Rb (ideal, residual resistivity subtracted, 295 K) was studied experimentally, and its resistivity equals 12.51 μΩ cm.